Task: give the experimental result for La0.603Sm0.067Pb0.33MnO3.
Answer: Curie temperature 341 K

Q: What Curie temperature has been measured for Fe0.717Al0.283 (16 mass% Al)?
A: 723 K.

Task: give the experimental result for MnCr2S4.
Answer: Curie temperature 67 K

Q: What Curie temperature has been measured for Fe3Pt (Pm-3m, L1_2 (Cu3Au type), ordered)?
A: 470 K.

Q: What Curie temperature has been measured for Fe4(Fe(CN)6)3 (powder, Prussian Blue, hydrate with 14-16 H2O per formula unit)?
A: 5.5 K.

Task: give the experimental result for Eu0.8Gd0.2Te (very high saturation fields, possibly canted or clustered spins).
Answer: Curie temperature 10 K

Q: What Curie temperature has been measured for Y3Fe4.3In0.7O12?
A: 377 K.

Task: give the experimental result for Ni3Al.
Answer: Curie temperature 41 K